Reported measurements

Experiment gives Be (300 K) a resistivity of 3.2 μΩ cm.
Experiments find that Al (polycrystal, 99.992% Al sheet, H111 temper) has a resistivity of 2.7 μΩ cm.
Experiments find that Ti (conductivity, commercial purity, dense) has a resistivity of 42 μΩ cm.
Experiment gives Ag0.597Pd0.403 (60 wt% Ag, 273 K) a resistivity of 21 μΩ cm.
Experiments find that TiC (film, 293 K) has a resistivity of 85 μΩ cm.
Experiments find that Co (293 K) has a resistivity of 6.3 μΩ cm.
Experiments find that In (polycrystal, tetragonal, 273 K) has a resistivity of 8.2 μΩ cm.
Experiments find that Zr (1000 K) has a resistivity of 129 μΩ cm.